{"formula": "MgO (adiabatic, 77.35 K)", "source": "measured", "elastic constant C12 [GPa]": 94}